Measured properties

- FeTe (approximate, for Fe): ordered moment (experimental) 2.3 μB
- YFe10.2Si1.8 (I4/mmm, powder, ThMn12 type, 8j site, shared with Si, for Fe, along c, 298 K): ordered moment (experimental) 1.4 μB
- Fe0.399Ni0.601 (fcc, for Fe): ordered moment (experimental) 2.7 μB
- Nd3Co11B4 (P6/mmm, 2e site, for Nd, 2 K): ordered moment (experimental) 1.7 μB
- LaCrO3 (orthorhombic perovskite, for Cr): ordered moment (experimental) 2.8 μB
- MnAlGe (P4/nmm, Cu2Sb type, M(I) site, for Mn): ordered moment (experimental) 1.7 μB
- Fe4N (Pm-3m, E2_1 cubic, 3c site, for Fe): ordered moment (experimental) 2 μB
- HoMo6S8 (powder, rhombohedral, spontaneous, low-temperature saturated value, for Ho, 0 K): ordered moment (experimental) 9.1 μB
- Pu2O3 (P-3m1, β, hexagonal La2O3 type, for Pu): ordered moment (experimental) 0.85 μB
- Y2Fe14B (P42/mnm, 8j1 site, for Fe, 4.2 K): ordered moment (experimental) 2.2 μB
- NpMn2Si2 (I4/mmm, ThCr2Si2 type, for Np): ordered moment (experimental) 1.1 μB
- Ho2O2S (P-3m1, for Ho, 1.5 K): ordered moment (experimental) 7.9 μB